By experiment, one obtains for Al2O3 (ceramic, 99.8% Al2O3, 0.2% MgO, 96% dense, 293 to 873 K) a linear thermal expansion coefficient of 7.5 10⁻⁶/K.

Measurements on AlN (ceramic, 99.9% purity, zero open porosity, 313 to 1273 K) yield a linear thermal expansion coefficient of 5.7 10⁻⁶/K.

Measurements on KCl (12 K) yield a linear thermal expansion coefficient of 0.1 10⁻⁶/K.

By experiment, one obtains for Cu0.903Zn0.097 (polycrystal, 293 to 383 K) a linear thermal expansion coefficient of 17.5 10⁻⁶/K.

Measurements on CaO (293 to 1873 K) yield a linear thermal expansion coefficient of 15.71 10⁻⁶/K.

Measurements on SiO2 (amorphous, vitreous silica, mean 0-300 C, glass 7940, 99.9 wt% SiO2, 0.1 wt% H2O, 273 to 573 K) yield a linear thermal expansion coefficient of 0.55 10⁻⁶/K.

By experiment, one obtains for UAl3 (1000 K) a linear thermal expansion coefficient of 16.9 10⁻⁶/K.

By experiment, one obtains for Ru (along c, 323 K) a linear thermal expansion coefficient of 8.8 10⁻⁶/K.

By experiment, one obtains for HgSe (F-43m, sphalerite, 300 K) a linear thermal expansion coefficient of 5.46 10⁻⁶/K.

By experiment, one obtains for BaPrCo1.6Ni0.4O6 (double perovskite, oxygen-deficient (O6-delta), wide-range average, may include chemical expansion, 303 to 1273 K) a linear thermal expansion coefficient of 20.6 10⁻⁶/K.

Measurements on Al2O3 (ceramic, semi-sintered, 3-7% porosity, 298 to 1273 K) yield a linear thermal expansion coefficient of 9.3 10⁻⁶/K.

By experiment, one obtains for Mn3Zn0.5Sn0.5N (ceramic, cubic antiperovskite, within 60 K wide negative-expansion range) a linear thermal expansion coefficient of -19.05 10⁻⁶/K.

By experiment, one obtains for Ta2O5 (read from graph, 773 to 1073 K) a linear thermal expansion coefficient of 4 10⁻⁶/K.

By experiment, one obtains for Hf2Be21 (polycrystal, 300 to 1755 K) a linear thermal expansion coefficient of 16.4 10⁻⁶/K.

Measurements on ScF3 (cubic, 60 to 110 K) yield a linear thermal expansion coefficient of -14 10⁻⁶/K.

Measurements on SiC (4H) yield a linear thermal expansion coefficient of 3.08 10⁻⁶/K.